Reported measurements

## Er2(Pt(CN)4)3(H2O)21 (Pt-Pt spacing along chain, for Pt-Pt)
Measured results
bond length: 3.17 Å

## RuSb2 (loellingite, for Sb-Sb, 298 K)
Measured results
bond length: 2.86 Å

## BaSn2.16Pb0.84 (P63/mmc, Ni3Sn type, M = mixed Sn/Pb site, shortest Ba-M distance, for Ba-M)
Measured results
bond length: 3.642 Å

## YTaO4 (M' (monoclinic), shortest in distorted octahedron, for Ta-O)
Measured results
bond length: 1.86 Å

## Al2Ge2O7 (C2/c, mean in GeO4 tetrahedron, for Ge-O)
Measured results
bond length: 1.74 Å

## LaFe4P12 (Im-3, for Fe-P)
Measured results
bond length: 2.26 Å

## MgHPO3(H2O)6 (for P-O)
Measured results
bond length: 1.51 Å

## OsO2 (P42/mnm, rutile, two equal bonds of MX6 octahedron, for Os-O)
Measured results
bond length: 1.962 Å